Reported measurements

[experimental] Fe0.839Cr0.161 (for Fe, 998 to 1050 K): activation energy of diffusion = 215.6 kJ/mol
[experimental] CuFeS2 (chalcopyrite, natural mineral, for Fe): activation energy of diffusion = 26.8 kJ/mol
[experimental] Co0.0003Ni0.9997 (polycrystal, contains 0.1-0.2 Mg, for Ni, 1423 to 1663 K): activation energy of diffusion = 275.9 kJ/mol
[experimental] Au (for Hg, 873 to 1300 K): activation energy of diffusion = 156 kJ/mol
[experimental] CaCO3 (R-3c, calcite, in 100 MPa CO2, for C, along c, 873 to 1073 K): activation energy of diffusion = 166 kJ/mol
[experimental] K2Mg2(SO4)3 (langbeinite, for He): activation energy of diffusion = 126 kJ/mol
[experimental] Cu (fcc, second term of two-exponential fit, for Cu, 1010 to 1352 K): activation energy of diffusion = 238.6 kJ/mol
[experimental] Ni (for Cu): activation energy of diffusion = 255 kJ/mol
[experimental] Pt (fcc, for H): activation energy of diffusion = 25.1 kJ/mol
[experimental] KBr (for Tl, 410 to 480 K): activation energy of diffusion = 96.5 kJ/mol
[experimental] Co0.9Ni0.1 (chemical interdiffusion, for Ni, 1153 to 1573 K): activation energy of diffusion = 298.5 kJ/mol
[experimental] Al2O3 (R-3c, α, high-temperature regime, intrinsic, crushed particles, for O): activation energy of diffusion = 636 kJ/mol
[experimental] NaAlSiO4 (powder, nepheline, in CO2, for O, 1273 to 1573 K): activation energy of diffusion = 104.6 kJ/mol
[experimental] Tl (P63/mmc, α, for Tl, in the basal plane, 420 to 500 K): activation energy of diffusion = 94.7 kJ/mol
[experimental] Fe0.6602Mn0.3398 (polycrystal, for Fe, 1263 to 1573 K): activation energy of diffusion = 276.7 kJ/mol
[experimental] Ta (combined data, 0-1.13 at.% O, for O, 298 to 1673 K): activation energy of diffusion = 110.43 kJ/mol
[experimental] SiO2 (amorphous, vitreous silica, molecular diffusion, D = D0 T exp(-Q/RT), for He): activation energy of diffusion = 20 kJ/mol
[experimental] Mo (for N, 1373 to 2273 K): activation energy of diffusion = 120 kJ/mol
[experimental] Co0.195Mn0.203Ni0.6 (polycrystal, for Co, 1293 to 1393 K): activation energy of diffusion = 253.3 kJ/mol
[experimental] Zr (β, for C, 1143 to 1523 K): activation energy of diffusion = 133 kJ/mol
[experimental] C (for C, 2268 to 2620 K): activation energy of diffusion = 682 kJ/mol
[experimental] CdS (for Ag, 723 to 873 K): activation energy of diffusion = 61.1 kJ/mol
[experimental] UO2 (for Zr, 1393 to 1692 K): activation energy of diffusion = 247.9 kJ/mol
[experimental] Ge (for Li): activation energy of diffusion = 45 kJ/mol